{"formula": "V3O7", "source": "experimental", "density [g/cm³]": 3.58}
{"formula": "PbAl2S4 (tetragonal)", "source": "experimental", "density [g/cm³]": 4.08}
{"formula": "AlO(OH)", "source": "experimental", "density [g/cm³]": 3.01}
{"formula": "Bi4Si3O12 (eulytite, given as specific gravity, 298 K)", "source": "experimental", "density [g/cm³]": 6.6}
{"formula": "MgCO3 (magnesite, calculated density)", "source": "experimental", "density [g/cm³]": 3.009}
{"formula": "EuB5.8C0.2 (Pm-3m, powder, CaB6 type)", "source": "experimental", "density [g/cm³]": 5.01}
{"formula": "NH4I (Fm-3m, I (fcc))", "source": "experimental", "density [g/cm³]": 2.455}
{"formula": "Tl2CdGeSe4 (tetragonal, calculated from X-ray lattice parameters)", "source": "experimental", "density [g/cm³]": 6.995}
{"formula": "K3Ga3Ge7Se20 (monoclinic, calculated from X-ray cell, 153 K)", "source": "experimental", "density [g/cm³]": 4.191}
{"formula": "(NH4)4UO2(CO3)3(H2O)2 (298 K)", "source": "experimental", "density [g/cm³]": 2.773}
{"formula": "K3N(SO3)3(H2O)2 (Pnma, directly measured density)", "source": "experimental", "density [g/cm³]": 2.3}
{"formula": "Bi2Pd (I4/mmm, β)", "source": "experimental", "density [g/cm³]": 11.87}
{"formula": "CdSnAs2 (I-42d, chalcopyrite, 298 K)", "source": "experimental", "density [g/cm³]": 5.716}
{"formula": "Ca (fcc, 293 K)", "source": "experimental", "density [g/cm³]": 1.54}
{"formula": "Cs2Ca(B4O5(OH)4)2(H2O)8 (P212121, calculated from X-ray cell)", "source": "experimental", "density [g/cm³]": 2.224}
{"formula": "C (carbon whisker, given as specific gravity)", "source": "experimental", "density [g/cm³]": 2.2}